Reported measurements

composition & method & linear thermal expansion coefficient [10⁻⁶/K] \\
\hline
Mg2Si2O6 (clinoenstatite, along a, 293 to 973 K) & experiment & 11.9 \\
La0.6Sr0.4Co0.2Fe0.8O3 (oxygen-nonstoichiometric (3-delta), chemical expansion separated, 373 to 873 K) & experiment & 15.4 \\
SiO2 (amorphous, 273 to 373 K) & experiment & 0.45 \\
GaPO4 (low cristobalite, orthorhombic, mean below transition to cubic phase, along b) & experiment & 19.8 \\
Be (fibre, 127 um diameter) & experiment & 11.5 \\
Ca12Al14O33 (cubic) & experiment & 6.2 \\
SiO2 (amorphous, fused silica, 233 to 1273 K) & experiment & 0.47 \\
Mg (along c, 400 K) & experiment & 28.9 \\
CuInSe2 & experiment & 6.6 \\
YGe2 (above polymorphic transformation, 773 to 1073 K) & experiment & 9.4 \\
Ta (373 K) & experiment & 6.59 \\
C (amorphous, vitreous carbon, 923 K) & experiment & 3.5 \\
PuO2 (298 to 1273 K) & experiment & 9.7 \\
Mg2Al4Si5O18 (cordierite) & experiment & 2.79 \\
Pu (β, monoclinic, sample contained 2% uranium, along principal axis 3, perpendicular to b and axis 1, 356 to 525 K) & experiment & 13 \\
ZrO2 (approximate, 193 to 223 K) & experiment & 8 \\